By experiment, one obtains for CaO (2p3/2, for Ca) a core-level binding energy of 346.5 eV.
By experiment, one obtains for MoS2 (film, 3d3/2, sputtered coating with surface oxidation, for Mo) a core-level binding energy of 232.1 eV.
Measurements on Au (5s (O1), for Au) yield a core-level binding energy of 108 eV.
Measurements on I (4s, from valence band top, for I) yield a core-level binding energy of 186 eV.
By experiment, one obtains for CuS (2s, for S) a core-level binding energy of 225.6 eV.
Measurements on Ho (4p3/2, for Ho) yield a core-level binding energy of 306 eV.
Measurements on CaCO3 (2p3/2, for Ca) yield a core-level binding energy of 346.5 eV.
Measurements on Ga2O3 (O 1s, for O) yield a core-level binding energy of 530 eV.
By experiment, one obtains for RuO2 (3p3/2, for Ru) a core-level binding energy of 462.2 eV.
Measurements on UO3 (4f7/2, for U) yield a core-level binding energy of 382.3 eV.
Measurements on K2OsO2(OH)4 (4f7/2, for Os) yield a core-level binding energy of 55.7 eV.
Measurements on ZnTe (F-43m, film, zincblende, 3d3/2, as-deposited film, slightly Zn-rich, for Te, 298 K) yield a core-level binding energy of 582.9 eV.
Measurements on MoO3 (Mo 3d3/2, for Mo) yield a core-level binding energy of 236.7 eV.
Measurements on Fe2O3 (O 1s, for O) yield a core-level binding energy of 530 eV.
By experiment, one obtains for LiCl (2p, relative to vacuum level, for Cl) a core-level binding energy of 205.7 eV.
Measurements on YMnO3 (hexagonal, 2p3/2, C 1s at 284.8 eV, for Mn) yield a core-level binding energy of 642.1 eV.
By experiment, one obtains for Na (2p1/2, for Na) a core-level binding energy of 30.4 eV.
By experiment, one obtains for Rb (2p1/2, for Rb) a core-level binding energy of 1865.9 eV.
Measurements on La0.6Sr0.4MnO3 (powder, 2p3/2, Mn4+ component, surface, for Mn) yield a core-level binding energy of 644.1 eV.
By experiment, one obtains for Nd2O3 (3d3/2, for Nd) a core-level binding energy of 1005 eV.
Measurements on Li (Im-3m, (110) face, bcc, 1s, bulk component, for Li) yield a core-level binding energy of 54.906 eV.
Measurements on Fe (2p3/2, for Fe) yield a core-level binding energy of 706.9 eV.
Measurements on SN (2p3/2, polymeric (SN)x, for S) yield a core-level binding energy of 163.5 eV.
Measurements on Dy (4d, for Dy) yield a core-level binding energy of 154 eV.
By experiment, one obtains for Au40Pd60 (3d5/2, for Pd) a core-level binding energy of 334.5 eV.
By experiment, one obtains for Cs (N3, for Cs) a core-level binding energy of 162 eV.
Measurements on ZnS (F-43m, sphalerite, 2p, for S) yield a core-level binding energy of 162.1 eV.
Measurements on Hf(Si0.5As0.5)As (ZrSiS type, 4f7/2, for Hf) yield a core-level binding energy of 14.8 eV.
Measurements on TiO2 (P42/mnm, film, rutile, 2p3/2, nanorod film, slightly oxygen deficient, for Ti) yield a core-level binding energy of 458.2 eV.
By experiment, one obtains for FeS (mackinawite, 2p3/2, for Fe) a core-level binding energy of 707.25 eV.
By experiment, one obtains for FeSO4 (S 2p, C 1s reference 285 eV, for S) a core-level binding energy of 169.6 eV.
By experiment, one obtains for KI (3d3/2, for I) a core-level binding energy of 631.7 eV.